Laboratory data

Fe3O4 (magnetite, inverse spinel, tetrahedral A site, Fe(III), for Fe, 298 K) was studied experimentally, and its hyperfine field equals 49 T.